Reported measurements

| composition | unit cell, measured |
|---|---|
| CdSe (hexagonal, point group 6mm) | c = 7.01 Å |
| (BrF2)2GeF6 (monoclinic) | a = 5.07 Å, b = 13.83 Å, c = 6.45 Å |